When CdS is measured, the formation enthalpy is -34 kcal/mol. Researchers measured ThC1.94 (298 K) and found that its formation enthalpy is -35 kcal/mol. Researchers measured PbTiO3 (distorted CaTiO3 type, 298 K) and found that its formation enthalpy is -286.5 kcal/mol. When TlI (α) is measured, the formation enthalpy is -30.2 kcal/mol. Researchers measured Rb2Si4O9 (298 K) and found that its formation enthalpy is -980.8 kcal/mol. Researchers measured PtBr3 (298 K) and found that its formation enthalpy is -35 kcal/mol. Researchers measured NiBr2 (298 K) and found that its formation enthalpy is -54.2 kcal/mol. When MnWO4 (298 K) is measured, the formation enthalpy is -312.5 kcal/mol. Researchers measured NiSeO3 (298 K) and found that its formation enthalpy is -135.6 kcal/mol. Researchers measured BaCO3 (witherite, 298 K) and found that its formation enthalpy is -297.5 kcal/mol. Researchers measured P2O5 (298 K) and found that its formation enthalpy is -369 kcal/mol. Researchers measured CuCl2 (298 K) and found that its formation enthalpy is -48.83 kcal/mol. Researchers measured NaI(H2O)2 and found that its formation enthalpy is -211.5 kcal/mol. Researchers measured Ti5Si3 (298 K) and found that its formation enthalpy is -138.5 kcal/mol. When Li2O (298.15 K) is measured, the formation enthalpy is -143.1 kcal/mol. Researchers measured UO3 and found that its formation enthalpy is -292 kcal/mol.